formula	core-level binding energy (measured) [eV]
S (2p3/2, from valence band top, for S)	162.5
Lu (5p3/2, for Lu)	26.8
Pb3O4 (O 1s, average of database entries, for O)	528.9
SiC (P63mc, 4H, Si 2p, wafer with native oxide, for Si)	99.91
Nd (4d, unsplit, for Nd)	118
La0.95Ce0.05MnO3 (powder, perovskite, La 3d, lower-energy peak of two; nominal composition, A-site deficient, for La)	834.6
WS2 (powder, W 4f7/2, C 1s at 284.6 eV, for W)	32.4
S (S8, S 2p, referenced to C 1s = 285.0 eV, for S)	163.4
U3O8 (4f7/2, for U)	380.7
S (S 2p, C 1s = 285 eV reference, for S)	164.2
Zr(OH)4 (3d5/2, for Zr)	183.6
Fe2O3 (Fe 2p3/2, for Fe)	710.9
Ni(OH)2 (2p3/2, for Ni)	856.5
Sm (4p3/2, for Sm)	247.4
Co30Cr20Ni20Mo20Ti10 (film, 2p3/2, C 1s set to 284.6 eV, for Cr)	574.46
Sb2S5 (3d5/2, for Sb)	529.1
AlN (2p, for Al)	74.5
ZnO (3s, for Zn)	138
Tb (3d5/2, for Tb)	1243.2
TaC0.96 (disordered, 4f5/2, for Ta)	25.42
Co (M1, for Co)	101
FeS2 (Pa-3, pyrite, 2p3/2, FeS2 component of air-oxidized surface, C 1s at 284.6 eV, for Fe)	707.7
Zr (2p1/2, for Zr)	2305.7
YBa2Cu3O7 (orthorhombic, 3d5/2, for Ba, 300 K)	777.8
K (3p, core-level threshold, for K)	18.3
Ta (4p3/2, for Ta)	400.9
CsI (5s, for I)	16.1
Ge (3p3/2, for Ge)	120.8
LaOCl (3d5/2 main line, relative to vacuum, for La)	842.4
FeS2 (Pa-3, pyrite, 2p3/2, disulfide S2(2-) component, for S)	162.9
TiO2 (C2/m, powder, TiO2-B, 1s, nanowires, C 1s at 284.6 eV, for O)	529.6
Pd (3d5/2, bulk metal, for Pd)	335.1